Experiment gives Sm (P63/mmc, β (hcp), 723 K) a density of 7.353 g/cm³.